Values from experiment

composition & method & unit cell \\
\hline
LaSi2 (body-centred tetragonal) & experiment & a = 4.28 Å \\
Si3N4 (δ) & experiment & a = 7.37 Å, c = 5.36 Å \\
HCl (II, face-centred orthorhombic, 92.4 K) & experiment & a = 5.082 Å, b = 5.41 Å, c = 5.826 Å \\
Se (hexagonal (gray)) & experiment & c = 4.954 Å \\
SmVO3 (perovskite, only a listed) & experiment & a = 3.89 Å \\
SnSbBiS4 (hexagonal) & experiment & a = 15.52 Å, c = 3.81 Å \\
YNbO4 (powder, M (monoclinic fergusonite), doped with 5 mol% Eu3+ and Tb3+) & experiment & a = 7.617 Å, b = 10.95 Å, c = 5.298 Å \\
CdSe (F-43m, zincblende, 300 K) & experiment & a = 6.078 Å \\
Nd(Ti0.5W0.5)O4 (I41/a, scheelite) & experiment & a = 5.235 Å, c = 11.375 Å \\
MgAl2(PO4)2(OH)2 (lazulite) & experiment & c = 7.24 Å \\
Nd2WO3.03N1.97 (Fm-3m, powder, defect fluorite) & experiment & a = 5.383 Å \\
Ru (hcp) & experiment & a = 2.704 Å, c = 4.281 Å \\
Ca2Mn3(PO4)3O2(H2O)3 (pararobertsite) & experiment & a = 8.825 Å, b = 13.258 Å, c = 11.087 Å \\
Yb2Ni10B5 (298 K) & experiment & b = 8.923 Å \\
(NH4)Ga(PO4)F (orthorhombic) & experiment & a = 12.921 Å, b = 6.44 Å, c = 10.415 Å \\
KLaO2 (R-3m, powder, α-NaFeO2 type) & experiment & a = 3.7 Å, c = 18.71 Å \\